GaSb (298 K) was studied experimentally, and its density equals 5.6 g/cm³. As measured, TiO2 (rutile, 293 K) is found to have a density of 4.3 g/cm³. As measured, PbFe3(AsO4)(SO4)(OH)6 (beudantite, trigonal, calculated from X-ray cell) is found to have a density of 4.5 g/cm³. As measured, Ta (fibre or wire) is found to have a density of 17 g/cm³. B2O3 (amorphous) was studied experimentally, and its density equals 1.8 g/cm³. As measured, Ti0.68Zr0.32 (P63/mmc, hcp) is found to have a density of 5.2 g/cm³. As measured, Ca5.5Li3.6K1.2Na0.2Li8Be24P24O96(H2O)38 (I23, pahasapaite) is found to have a density of 2.3 g/cm³. NaI (300 K) was studied experimentally, and its density equals 3.7 g/cm³. SiC (solid density) was studied experimentally, and its density equals 3.2 g/cm³. Cu2Se (Fm-3m, α) was studied experimentally, and its density equals 7.1 g/cm³. (NH4)2UO2(SO4)2(H2O)2 (P21/c) was studied experimentally, and its density equals 3.1 g/cm³. ThTe3 (P21/m, ZrSe3 type, monoclinic, measured density) was studied experimentally, and its density equals 7.4 g/cm³. B (α-B) was studied experimentally, and its density equals 2.5 g/cm³. As measured, Al2O3 (ruby, specific gravity, Cr-containing gem) is found to have a density of 4 g/cm³. As measured, As (γ, 293 K) is found to have a density of 2 g/cm³. RhF5 (293 K) was studied experimentally, and its density equals 4 g/cm³.